Values from experiment

formula	unit cell (experimental)
AlN (wurtzite)	a = 3.11 Å, c = 4.98 Å